Measured properties

| formula | unit cell, measured |
|---|---|
| WO3 (monoclinic (low-temperature), phase stable below 233 K) | a = 5.27 Å, b = 5.16 Å, c = 7.67 Å |
| Th (Im-3m, β, bcc A2, high-temperature phase, stable 1400-1690 °C) | a = 4.11 Å |
| CsTbGeS4 (orthorhombic) | a = 6.424 Å, b = 6.725 Å, c = 17.689 Å |
| CaAl2Si2O8 (anorthite) | a = 8.175 Å, b = 12.873 Å, c = 14.17 Å |
| (NH4)7U6F31 (R-3) | a = 15.4 Å, c = 10.49 Å |
| Ba(Co0.5U0.5)O3 (perovskite, (NH4)3FeF6 type) | a = 8.374 Å |
| KFeSi2O6 (Fe-leucite (tetragonal), 298 K) | a = 13.205 Å, c = 13.97 Å |
| Cd5(PO4)3OH (apatite) | a = 9.33 Å, c = 6.64 Å |
| ZnS (P63mc, wurtzite 2H, synthetic) | a = 3.82 Å, c = 6.26 Å |
| AuAl2 (Fm-3m, C1) | a = 5.995 Å |
| LiFe0.97Al0.02PO4 (powder, olivine, nominal composition) | a = 10.326 Å, b = 6.007 Å, c = 4.698 Å |
| Cu3P (P-3c1, D0_21) | a = 6.94 Å, c = 7.14 Å |
| CrMnFeCoNi | a = 3.59 Å |
| Nd(Mg0.5Ti0.5)O3 (perovskite type) | a = 3.9 Å |
| NaZn2(OH)(MoO4)2(H2O) (297 K) | a = 9.436 Å, b = 6.338 Å, c = 7.679 Å |
| CaSnO3 (perovskite, cubic or pseudocubic cell) | a = 3.93 Å |
| Tl2Pb48As82S172 (hendekasartorite) | a = 31.806 Å, b = 7.889 Å, c = 28.556 Å |
| Cs2U3F14 (monoclinic) | a = 18.316 Å, b = 8.455 Å, c = 8.234 Å |
| Na3KAl4Si4O16 (P63, nepheline, natural, K site 30% vacant) | a = 10.01 Å, c = 8.405 Å |
| Li2ZrF6 (P-31m, Li2ZrF6 type) | c = 4.664 Å |
| NdMn2O5 | a = 7.512 Å, b = 8.627 Å, c = 5.706 Å |
| UO2(OH)(NH2SO3)(H2O)3 | a = 6.125 Å, b = 17.361 Å, c = 9.054 Å |
| VC0.87 (Fm-3m, B1 (NaCl)) | a = 4.164 Å |
| TmCoAl (P63/mmc, MgZn2 type) | a = 5.276 Å, c = 8.435 Å |